## Ba(OH)2(H2O)8 (incongruent, melts in own crystal water)
Experimental results
melting point: 78 °C